In the laboratory, BeF2 (1s, relative to Fermi level, for Be) shows a core-level binding energy of 116.3 eV. According to lab measurements, La2O3 (O 1s, referenced to adventitious C 1s at 284.6 eV, for O) has a core-level binding energy of 528.8 eV. According to lab measurements, WC (1s, relative to Fermi level, for C) has a core-level binding energy of 282.9 eV. According to lab measurements, YBa2Cu3O7 (orthorhombic, 3d5/2, for Y) has a core-level binding energy of 155.8 eV. In the laboratory, In2O3 (3d3/2, surface oxide on InGaAs, C 1s at 284.6 eV, for In) shows a core-level binding energy of 452.4 eV. According to lab measurements, Dy2O3 (4f, ionization energy from vacuum level, main peak, for Dy) has a core-level binding energy of 16.8 eV. In the laboratory, SbSI (powder, 3d3/2, C 1s at 284.5 eV, for I) shows a core-level binding energy of 630.3 eV. In the laboratory, SiO2 (2p, for Si) shows a core-level binding energy of 102.5 eV. In the laboratory, Ni0.495Sb0.505 (2p3/2, relative to Fermi level, for Ni) shows a core-level binding energy of 852.4 eV. According to lab measurements, NaNO2 (N 1s, referenced to C 1s = 284.6 eV, for N) has a core-level binding energy of 403.6 eV. In the laboratory, GaAs (3d, rounded value, for As) shows a core-level binding energy of 40 eV. In the laboratory, Fe (3s, for Fe) shows a core-level binding energy of 95 eV. In the laboratory, Os (4f5/2, for Os) shows a core-level binding energy of 52 eV. In the laboratory, MoO3 (O 1s, for O) shows a core-level binding energy of 530.4 eV. According to lab measurements, CdS (3d5/2, standard, for Cd) has a core-level binding energy of 405.3 eV. According to lab measurements, In2S3 (film, β, 3d5/2, for In) has a core-level binding energy of 444.9 eV. According to lab measurements, Cu (2p3/2, Al Kα source, for Cu) has a core-level binding energy of 932.63 eV. In the laboratory, Na (2s, for Na) shows a core-level binding energy of 63.51 eV. According to lab measurements, TiC (2p, for Ti) has a core-level binding energy of 454.4 eV. In the laboratory, Co (L3 (2p3/2), for Co) shows a core-level binding energy of 778.6 eV. In the laboratory, Mn3N2 (I4/mmm, polycrystal, N 1s, first of two fitted components, for N) shows a core-level binding energy of 397.18 eV. In the laboratory, BaSO4 (3d5/2, for Ba) shows a core-level binding energy of 780.8 eV. In the laboratory, CeO2 (1s, C 1s = 284.6 eV reference, for O) shows a core-level binding energy of 529.1 eV. In the laboratory, MoS2 (1T, 3d5/2, approximate, for Mo) shows a core-level binding energy of 228.1 eV.